## Y (enthalpy of formation of monatomic gas at 298 K, 298 K)
Measured results
cohesive energy: 423 kJ/mol

## La (enthalpy of atomization to monatomic gas at 298 K, 298 K)
Measured results
cohesive energy: 429.7 kJ/mol

## U (0 K)
Measured results
cohesive energy: 531 kJ/mol

## Li (sublimation enthalpy at 298 K, 298 K)
Measured results
cohesive energy: 159 kJ/mol